Measured properties

When Bi2Te3 (R-3m, maximum-melting composition, slightly Bi-rich) is measured, the melting point is 585 °C.

Researchers measured K2Cr2O7 and found that its melting point is 393 °C.

Researchers measured Nb and found that its melting point is 2470 °C.

Researchers measured FeBr2 and found that its melting point is 684 °C.

When (HCl)2Cl2 (solid, 2:1 HCl-Cl2 molecular compound) is measured, the melting point is -121 °C.

When MgBr2 is measured, the melting point is 700 °C.

When TeO2 (tetrahedral) is measured, the melting point is 733 °C.

Researchers measured CuO (tenorite, monoclinic) and found that its melting point is 1330 °C.

Researchers measured Zn4Sb3 (β) and found that its melting point is 567 °C.

When CaCN2 (approximate) is measured, the melting point is 1340 °C.

Researchers measured Ce2O2S and found that its melting point is 2000 °C.

When Ge0.833Sn0.167Te (congruent, minimum of liquidus and solidus) is measured, the melting point is 700 °C.

Researchers measured K2GeO3 and found that its melting point is 830 °C.

Researchers measured UP2O7 and found that its melting point is 1550 °C.

When AgCN is measured, the melting point is 350 °C.

When Hg2Br2 (tetragonal) is measured, the melting point is 407 °C.

When Ti3Bi (tetragonal, incongruent, peritectic) is measured, the melting point is 1340 °C.

Researchers measured Se (gray, hexagonal) and found that its melting point is 217 °C.

Researchers measured Al2Se3 (wurtzite) and found that its melting point is 977 °C.

When Na3Zr4F19 (incongruent) is measured, the melting point is 536 °C.

Researchers measured Na2Si2O5 (congruent) and found that its melting point is 867 °C.

Researchers measured Li3ScBr6 (incongruent) and found that its melting point is 574 °C.

Researchers measured SrC2 and found that its melting point is 1950 °C.

When LiYF4 (I41/a) is measured, the melting point is 842 °C.

Researchers measured GaP (congruent, under about 35 bar pressure) and found that its melting point is 1470 °C.

When Ca0.67Y0.33F2.33 (liquidus maximum of solid solution, composition approximate) is measured, the melting point is 1440 °C.

When AgInTe2 (polycrystal) is measured, the melting point is 675 °C.

Researchers measured HClO4 (solid) and found that its melting point is -101 °C.

When Cu2ZnSnSe4 (incongruent, peritectic formation) is measured, the melting point is 790 °C.

When Se (hexagonal (grey, metallic)) is measured, the melting point is 215 °C.

Researchers measured LiCaAlF6 (P-31c, lightly Cr-doped) and found that its melting point is 810 °C.

When Sb2S3 (orthorhombic) is measured, the melting point is 546 °C.